Measured properties

According to lab measurements, Si (single acceptor, n-type, for C-H complex) has a defect level below the conduction band of 0.16 eV.

In the laboratory, Ge (second level of double acceptor, for Mn) shows a defect level below the conduction band of 0.37 eV.

According to lab measurements, Si (donor, ion-implanted Ge, anneals out at 550 C, for Ge) has a defect level below the conduction band of 0.55 eV.

According to lab measurements, Si (antimony-vacancy complex, after electron irradiation, for Sb-V) has a defect level below the conduction band of 0.44 eV.

According to lab measurements, ZnSe (filled Mn level, approximate optical threshold, single-beam, for Mn, 298 K) has a defect level below the conduction band of 2.1 eV.

In the laboratory, Ge (second acceptor level, for Pt) shows a defect level below the conduction band of 0.2 eV.

According to lab measurements, C (diamond, donor, substitutional, approximate, for P) has a defect level below the conduction band of 0.6 eV.

In the laboratory, Si (E-center, gamma-irradiated n-type, for phosphorus-vacancy complex) shows a defect level below the conduction band of 0.44 eV.

In the laboratory, Si (acceptor -/0, substitutional, for Au) shows a defect level below the conduction band of 0.55 eV.

According to lab measurements, SnO2 (P42/mnm, rutile, donor, shallower of two levels, for O vacancy) has a defect level below the conduction band of 0.03 eV.

In the laboratory, Si (donor level, light-induced BO defect, negative-U, for boron-oxygen defect) shows a defect level below the conduction band of 0.41 eV.

According to lab measurements, GaAs (donor, shallow, for Sn) has a defect level below the conduction band of 0.006 eV.

According to lab measurements, Si (As-implanted total profile, annealed 1080 °C 10 s, for As-related defect) has a defect level below the conduction band of 0.32 eV.

In the laboratory, InP (acceptor, Fe3+/Fe2+, for Fe) shows a defect level below the conduction band of 0.65 eV.

In the laboratory, GaN (P63mc, wurtzite, donor, for N vacancy) shows a defect level below the conduction band of 0.1 eV.

According to lab measurements, InP (deep level, Fe-doped semi-insulating, for Fe) has a defect level below the conduction band of 0.66 eV.

According to lab measurements, Si (acceptor, for Au-H pair) has a defect level below the conduction band of 0.56 eV.

According to lab measurements, CdTe (donor, for In) has a defect level below the conduction band of 0.01 eV.

According to lab measurements, Ge (donor, rounded value given jointly for P, As and Sb, for P) has a defect level below the conduction band of 0.01 eV.

In the laboratory, Si (shallow donor, for P) shows a defect level below the conduction band of 0.045 eV.

In the laboratory, NaI (donor, thermal dissociation energy W from exp(-W/2kT), additively coloured crystal, for F centre) shows a defect level below the conduction band of 1.5 eV.

According to lab measurements, GaAs (deep donor, n-type LEC crystal, for EL2 defect (As antisite complex)) has a defect level below the conduction band of 0.79 eV.

According to lab measurements, GaAs (donor, Ga site, approximate, for Ge) has a defect level below the conduction band of 0.006 eV.

According to lab measurements, Si (labelled D (electron trap), implanted impurity, for Cs) has a defect level below the conduction band of 0.28 eV.

In the laboratory, Ge (second acceptor, -/2-, substitutional, for Ni) shows a defect level below the conduction band of 0.3 eV.

In the laboratory, GaN (electron trap, after 2 MeV proton irradiation, for Ga interstitial) shows a defect level below the conduction band of 0.8 eV.

In the laboratory, Si (E40 level, for Ti) shows a defect level below the conduction band of 0.08 eV.

According to lab measurements, Si (acceptor -/0, interstitial, for Ti) has a defect level below the conduction band of 0.08 eV.

According to lab measurements, Si (donor, substitutional on Si site, for P) has a defect level below the conduction band of 0.045 eV.

In the laboratory, Ge (donor, optical ionisation energy, for Sb, 4.2 K) shows a defect level below the conduction band of 0.0098 eV.

In the laboratory, SiC (P63mc, 6H, donor, tentative identification, thermal activation energy, for carbon antisite-nitrogen pair) shows a defect level below the conduction band of 0.69 eV.

In the laboratory, Si (interstitial, E1 level, for V) shows a defect level below the conduction band of 0.21 eV.